Values from experiment

## (ZrO2)0.8212(Y2O3)0.1788 (cubic, 293 K)
Measured results
elastic constant C11: 390 GPa

## Co2SiO4 (olivine, 298 K)
Measured results
elastic constant C11: 308 GPa

## Al68.7Pd21.7Mn9.6 (icosahedral quasicrystal)
Measured results
elastic constant C11: 215 GPa

## FeS2
Measured results
elastic constant C11: 377 GPa

## GaAs
Measured results
elastic constant C11: 123 GPa

## Li2B4O7 (298 K)
Measured results
elastic constant C11: 128 GPa

## NaCl (298 K)
Measured results
elastic constant C11: 50 GPa

## Na (low reliability, 299 K)
Measured results
elastic constant C11: 7.4 GPa

## Al2O3
Measured results
elastic constant C11: 497 GPa

## Cu
Measured results
elastic constant C11: 176 GPa

## NaF (4 K)
Measured results
elastic constant C11: 108 GPa

## RbMnF3 (adiabatic, 298 K)
Measured results
elastic constant C11: 117 GPa

## Y3Al5O12 (cubic (YAG))
Measured results
elastic constant C11: 333 GPa

## Cu0.9897Ge0.0103
Measured results
elastic constant C11: 167 GPa

## RbI (adiabatic, 298 K)
Measured results
elastic constant C11: 26 GPa